Experimental results

compound & method & Néel temperature [K] \\
\hline
PrTiO3 (G-type) & experiment & 115 \\
CrTe0.5Sb0.5 (approximate) & experiment & 260 \\